Experimental results

| formula | static permittivity, experimental |
|---|---|
| BaWO4 (ceramic, microwave frequency) | 8.1 |
| Y2O3 (298 K) | 11 |
| KClO3 (293 K) | 5.1 |
| Mg3Si4O10(OH)2 (talc, along optic axis, 298 K) | 8.9 |
| SiC (ceramic, α, at 1 MHz, 298 K) | 10 |
| ZnO (P63mc, wurtzite, along c) | 10 |
| NiSO4(H2O)6 (eps33, 298 K) | 6.8 |
| Al2O3 (R-3c, sapphire, 50 Hz to 1 GHz, along c, 293 K) | 12 |
| AgNb0.5Ta0.5O3 (ceramic, at 2.4 GHz) | 285 |
| BiFeO3 (film, (100)-oriented film on LaNiO3/Pt/Ti/SiO2/Si, out of plane, along [100]) | 123 |
| BaTiO3 (ceramic, poled piezoelectric ceramic) | 1500 |
| BN (ceramic, hot pressed, microwave frequency, 873 K) | 4.2 |
| Ca3TaAl3Si2O14 (P321, langasite type, along a, 298 K) | 13 |
| Y2O3 (film, at 500 kHz, 55-88 nm film grown by ALD) | 10 |
| KTiOAsO4 (orthorhombic, unclamped, along b) | 12 |
| SiO2 (quartz, largest tensor component) | 4.5 |
| Ba3(Zr0.0645Zn0.816Ni0.1625Ta1.957)O9 (ceramic, microwave frequency) | 29 |
| Mg2TiO4 (ceramic, microwave frequency) | 14 |
| SbCl3 (291 K) | 5.4 |
| K0.5Na0.5NbO3 (ceramic, at 1 kHz, 96.2% dense) | 402 |
| Pb2Bi4Ti5O18 (ceramic, five-layer Aurivillius, solid-state reaction, 298 K) | 100 |
| LiNbO3 (clamped, along c) | 27 |
| TmFeO3 (real part, at submillimetre wavelengths (100-1000 GHz), near AF-mode AFMR, along b, 300 K) | 22 |
| CdS (P63mc, wurtzite, along c) | 8.6 |
| AgCl (Fm-3m, rock salt) | 12 |
| KF (Fm-3m, NaCl type) | 5.5 |
| CsF (300 K) | 8.1 |
| Pb(Fe0.5Nb0.5)O3 (film, sol-gel film, at 60 Hz, approximate) | 2000 |
| P (black phosphorus, E parallel x, extrapolated to zero frequency, along x, 300 K) | 13 |
| ZnS (cubic) | 8.3 |
| Ca(Nd0.5Nb0.5)O3 (ceramic, perovskite, microwave frequency) | 25 |
| NH4H2PO4 (low frequency (audio or lower), along c) | 15 |